Experimental results

Measurements on Be (polycrystal, commercial grade I-70) yield a linear thermal expansion coefficient of 11.5 10⁻⁶/K.
By experiment, one obtains for C (Fd-3m, diamond, 300 K) a linear thermal expansion coefficient of 1.18 10⁻⁶/K.
Measurements on Mo (mean coefficient, 273 to 373 K) yield a linear thermal expansion coefficient of 5.2 10⁻⁶/K.
By experiment, one obtains for GaN a linear thermal expansion coefficient of 6 10⁻⁶/K.
By experiment, one obtains for U (298 K) a linear thermal expansion coefficient of 13.9 10⁻⁶/K.
Measurements on Pr (600 K) yield a linear thermal expansion coefficient of 5.7 10⁻⁶/K.
By experiment, one obtains for Zr (hcp) a linear thermal expansion coefficient of 5.78 10⁻⁶/K.
By experiment, one obtains for Pt a linear thermal expansion coefficient of 8.98 10⁻⁶/K.
By experiment, one obtains for Er (298 K) a linear thermal expansion coefficient of 12.2 10⁻⁶/K.
Measurements on Mg (along c, 200 K) yield a linear thermal expansion coefficient of 24.3 10⁻⁶/K.
Measurements on La0.3Sr0.7Co0.8Fe0.2O3 (perovskite, oxygen-deficient (3-delta)) yield a linear thermal expansion coefficient of 21 10⁻⁶/K.
Measurements on Ba8In16Ge30 (powder, clathrate type I, 105 to 300 K) yield a linear thermal expansion coefficient of 13.2 10⁻⁶/K.
Measurements on Ce2Mg3(NO3)12(H2O)24 (trigonal, in the basal plane, 80 K) yield a linear thermal expansion coefficient of 11 10⁻⁶/K.
Measurements on La3Ga5.5Ta0.5O14 (langasite type, in the basal plane) yield a linear thermal expansion coefficient of 6.09 10⁻⁶/K.
By experiment, one obtains for Ge (250 to 300 K) a linear thermal expansion coefficient of 6 10⁻⁶/K.
By experiment, one obtains for TiB2 (P6/mmm, C32 hexagonal) a linear thermal expansion coefficient of 8.28 10⁻⁶/K.